[measured] InAs (F-43m, zincblende, split-off, 4 K): hole mass = 0.14 m_e
[measured] GaSb (F-43m, zinc blende, light holes, 300 K): hole mass = 0.056 m_e
[measured] Si (magnetic field along [110], heavy holes): hole mass = 0.53 m_e
[measured] GaAs (4.6e+19 carriers per cm³, optical effective mass, p-type): hole mass = 0.28 m_e
[measured] CdS (weighted average): hole mass = 0.8 m_e
[measured] GaAs (cubic, split-off): hole mass = 0.15 m_e
[measured] InP (averaged hole mass): hole mass = 0.64 m_e
[measured] ZnSe (light holes, 298 K): hole mass = 0.15 m_e